Experimental results

BeO (hexagonal) was studied experimentally, and its density equals 3.03 g/cm³.
As measured, Mn (β, cubic, A13, high-temperature phase, actual measurement temperature unclear) is found to have a density of 7.325 g/cm³.
HgS (P3121, cinnabar) was studied experimentally, and its density equals 8.09 g/cm³.
As measured, LuAlO3 is found to have a density of 8.34 g/cm³.
FeP4 (P21/c, monoclinic) was studied experimentally, and its density equals 4.133 g/cm³.
As measured, Cu2GeS3 (tetragonal) is found to have a density of 4.45 g/cm³.
Na (5 K) was studied experimentally, and its density equals 1.013 g/cm³.
EuB6 (300 K) was studied experimentally, and its density equals 4.938 g/cm³.
As measured, Ba2EuSbO6 (Fm-3m) is found to have a density of 6.996 g/cm³.
Pu (Im-3m, epsilon, bcc, high-temperature phase, value listed for 25 C, 1945 value, 298 K) was studied experimentally, and its density equals 16.4 g/cm³.
K2S4O6 (Cc, monoclinic) was studied experimentally, and its density equals 2.29 g/cm³.
As measured, TeO (amorphous) is found to have a density of 5.68 g/cm³.
As measured, Cu0.951Zn0.049 (polycrystal, α (fcc), nominal composition, converted from wt% Zn) is found to have a density of 8.9 g/cm³.
As measured, Cs3Sc(SO4)3 (293 K) is found to have a density of 3.6 g/cm³.
As measured, SiO2 (P3221, quartz) is found to have a density of 2.65 g/cm³.
As measured, SiO2 (tridymite) is found to have a density of 2.25 g/cm³.